GdFe2 (Fd-3m, MgCu2 type) | experimental | Curie temperature 782 K
Mg5Fe3SbO12 (Fd-3m, polycrystal, spinel) | experimental | Curie temperature 325 K
Fe0.69Ga1.37O3 (amorphous, ferromagnetic) | experimental | Curie temperature 155 K
YFe0.9Al0.1O3 (weak ferromagnet (canted antiferromagnet)) | experimental | Curie temperature 600 K